Laboratory data

compound, source, spin-orbit splitting of the valence band [eV]
"InSb (F-43m, zinc blende, 1.5 K)", measured, 0.81
"InP (F-43m, zincblende, low temperature)", measured, 0.11
"CuGaTe2 (I-42d, chalcopyrite, from observed A, B, C transitions via quasi-cubic model)", measured, 0.6
Zn3As2 (derived from measured valence band separations), measured, 0.27
GaSb (low temperature), measured, 0.76
InSb (100 K), measured, 0.85
"ZnSe (F-43m, zincblende)", measured, 0.403
CsBr, measured, 0.56
InSb (298 K), measured, 0.85
"GaP (F-43m, zincblende)", measured, 0.09
"ZnTe (F-43m, zincblende, low temperature)", measured, 0.9
Xe (solid), measured, 1.17